Q: What ionisation energy has been measured for ZnSe (approximate)?
A: 6.7 eV.

Q: What ionisation energy has been measured for Cu2O (film, anodic passive layer on Cu, photoemission threshold)?
A: 5.05 eV.

Q: What ionisation energy has been measured for Ar (solid)?
A: 13.8 eV.